NdSF (P4/nmm, powder, PbFCl type) by measurement -> unit cell a = 3.93 Å
Ba7.97Ga15.95Sn30.05 (I-43m, type-VIII clathrate, p-type, Ga flux, 300 K) by measurement -> unit cell a = 11.591 Å
LiBi (P4/mmm, AuCu type) by measurement -> unit cell a = 4.753 Å, c = 4.247 Å
TiLi5N3 (E9_d) by measurement -> unit cell a = 9.7 Å